Experiments find that GaN (approximate value) has an electron affinity of 4.1 eV.
Experiments find that CdGeP2 (I-42d, chalcopyrite) has an electron affinity of 4 eV.